Researchers measured Ca(OH)2 (enthalpy of atomisation at 298.15 K, 298 K) and found that its cohesive energy is 2097.9 kJ/mol. When Al (standard enthalpy of atomisation at 298.15 K, 298 K) is measured, the cohesive energy is 329.3 kJ/mol.